Experimental results

Task: give the experimental result for CeAl2 (293 K).
Answer: heat capacity 17.85 cal/(mol K)

Q: What heat capacity has been measured for CaAl2SiO6 (Ca-Al-pyroxene, 298 K)?
A: 39.59 cal/(mol K).

Q: What heat capacity has been measured for Cr2(SO4)3 (mean over range, 273 to 373 K)?
A: 67.4 cal/(mol K).

Task: give the experimental result for MnF2 (polycrystal, smoothed values, 298.15 K).
Answer: heat capacity 15.96 cal/(mol K)

Task: give the experimental result for Ca2Fe2O5 (298 K).
Answer: heat capacity 46.19 cal/(mol K)

Task: give the experimental result for Ge (300 K).
Answer: heat capacity 5.59 cal/(mol K)

Q: What heat capacity has been measured for TiO2 (P42/mnm, rutile, 298 K)?
A: 13.16 cal/(mol K).

Q: What heat capacity has been measured for K2HPO4 (298 K)?
A: 30.934 cal/(mol K).

Task: give the experimental result for CrF3 (298 K).
Answer: heat capacity 18.82 cal/(mol K)

Task: give the experimental result for LaS (298 K).
Answer: heat capacity 11.498 cal/(mol K)

Task: give the experimental result for Mn2O3 (298 K).
Answer: heat capacity 25 cal/(mol K)

Q: What heat capacity has been measured for PbO2 (α (columbite))?
A: 14.87 cal/(mol K).

Q: What heat capacity has been measured for Fe2(SO4)3 (298 K)?
A: 63.27 cal/(mol K).

Task: give the experimental result for KHF2 (298 K).
Answer: heat capacity 18.37 cal/(mol K)

Q: What heat capacity has been measured for CaSO4(H2O)2 (gypsum)?
A: 45.8 cal/(mol K).

Task: give the experimental result for CuS (mean value over a temperature interval, 298 K).
Answer: heat capacity 11.89 cal/(mol K)

Q: What heat capacity has been measured for Nb (298.15 K)?
A: 5.85 cal/(mol K).

Task: give the experimental result for RbCN (298 K).
Answer: heat capacity 16.2 cal/(mol K)

Q: What heat capacity has been measured for Ni(NO3)2(H2O)6 (298 K)?
A: 110 cal/(mol K).

Q: What heat capacity has been measured for (NH4)2PtCl6 (298 K)?
A: 56.8 cal/(mol K).

Task: give the experimental result for V (Im-3m, bcc, 273 K).
Answer: heat capacity 6.044 cal/(mol K)

Task: give the experimental result for Hg2SO4 (273 to 307 K).
Answer: heat capacity 31 cal/(mol K)

Task: give the experimental result for Ca2P2O7 (SOL-A, 298 K).
Answer: heat capacity 44.876 cal/(mol K)

Task: give the experimental result for Cr2O3 (mean value over a temperature interval, 299 K).
Answer: heat capacity 27.4 cal/(mol K)

Q: What heat capacity has been measured for La (298 K)?
A: 6 cal/(mol K).

Task: give the experimental result for Ca3Si2O7 (rankinite, 298 K).
Answer: heat capacity 51.24 cal/(mol K)

Q: What heat capacity has been measured for Fe3O4 (300 K)?
A: 36 cal/(mol K).

Task: give the experimental result for CaMgSi2O6 (diopside, 298 K).
Answer: heat capacity 39.8 cal/(mol K)

Task: give the experimental result for NbBr5 (298 K).
Answer: heat capacity 37.212 cal/(mol K)

Task: give the experimental result for GaTe (298 K).
Answer: heat capacity 11.816 cal/(mol K)

Q: What heat capacity has been measured for NbOCl3 (298 K)?
A: 28.64 cal/(mol K).

Task: give the experimental result for As (290 K).
Answer: heat capacity 5.9 cal/(mol K)